Experimental results

## NaAl11O17 (β-alumina, for Na, in the basal plane)
Measured results
activation energy of ionic conduction: 0.17 eV

## LaF3 (tysonite, extrinsic, for F, 415 to 715 K)
Measured results
activation energy of ionic conduction: 0.26 eV

## NH4ClO4 (solid)
Measured results
activation energy of ionic conduction: 1.4 eV

## Ag2HgI4 (powder, β, pressed powder, 283 to 323 K)
Measured results
activation energy of ionic conduction: 0.71 eV